Laboratory data

formula, source, refractive index
"SiO2 (P42/mnm, at 589 nm, stishovite, mean index)", lab-measured, 1.81
"BeAl2O4 (Pnma, at 700 nm, chrysoberyl, Cr-doped (alexandrite), least principal value)", lab-measured, 1.7361
"Li2BeSiO4 (Pc, at 589 nm, liberite, middle principal value)", lab-measured, 1.6332
"K2Pb2Si2O7 (at 589 nm, least principal value)", lab-measured, 1.72
"(NH4)2GeF6 (at 589 nm, hexagonal, along c)", lab-measured, 1.425
"CuAlOAsO4 (at 589 nm, greatest principal value)", lab-measured, 1.722
"CaCl2(H2O)6 (P-31m, at 589 nm, trigonal, along c)", lab-measured, 1.4949
"S (Fddd, at 671 nm, α, middle principal value)", lab-measured, 2.0171
InAs (at 632.6 nm), lab-measured, 3.962
"MnCO3 (at 589 nm, in the basal plane)", lab-measured, 1.82
"CuO (at 589 nm, 298 K)", lab-measured, 2.63
"KB5O8(H2O)4 (at 500 nm, orthorhombic, least principal value, 293 K)", lab-measured, 1.4251
"Al2O3 (at 706.5 nm, ruby, Cr-doped (ruby), along c, 295 K)", lab-measured, 1.755
"Mg4.2Fe2.8Si8O22(OH)2 (at 589 nm, cummingtonite, monoclinic, greatest principal value)", lab-measured, 1.665
ZnSe (at 4300 nm), lab-measured, 2.43
"CdS (at 1150 nm, hexagonal, point group 6mm, in the basal plane)", lab-measured, 2.32
"SiO2 (amorphous, film, at 633 nm, dual ion beam sputtered)", lab-measured, 1.4486
"Sb2O4 (at 589 nm, cervantite)", lab-measured, 2
"Al2SiO4F2 (at 589 nm, topaz, colourless, Thomas Range, greatest principal value)", lab-measured, 1.618
SrF2, lab-measured, 1.44
"Ge (infrared, transparent region, rounded value)", lab-measured, 4
"Li2B4O7 (at 546.07 nm, in the basal plane, 298 K)", lab-measured, 1.613
"Na2ZrSi4O11 (at 589 nm, vlasovite, least principal value)", lab-measured, 1.605
"SrPd(CN)4(H2O)5 (at 589 nm, least principal value)", lab-measured, 1.495
"GaAs (F-43m, at 2000 nm, zincblende, 300 K)", lab-measured, 3.317
"Bi4Ge3O12 (at 480 nm, at emission peak)", lab-measured, 2.15
"H4(NH4)2Fe2(PO4)4(H2O)1 (at 589 nm, greatest principal value)", lab-measured, 1.715
"ZrSiO4 (at 589 nm, zircon, natural gem, golden, Indo-China, least principal value)", lab-measured, 1.926
"BaB2O4 (R3c, at 643.85 nm, β, along c)", lab-measured, 1.5501
"CaSO4 (at 589 nm, intermediate modification between soluble and natural anhydrite, least principal value)", lab-measured, 1.562
ZnS (visible spectrum), lab-measured, 2.3
"NH4ClO4 (at 589 nm, solid, orthorhombic, single value)", lab-measured, 1.482